Q: What refractive index has been measured for SrAlF4(OH)(H2O) (C2/c, at 589 nm, acuminite, least principal value)?
A: 1.451.

Q: What refractive index has been measured for SiO2 (quartz, average over directions, visible light)?
A: 1.55.